Measured properties

## SiO2 (quartz, 300 K)
Experimental results
density: 2640 kg/m³